Measured properties

According to lab measurements, KIO4 has a density of 3.6 g/cm³.